Values from experiment

Task: give the experimental result for CuI.
Answer: exciton binding energy 0.06 eV

Task: give the experimental result for ZnS (P63mc, wurtzite, B exciton).
Answer: exciton binding energy 0.0403 eV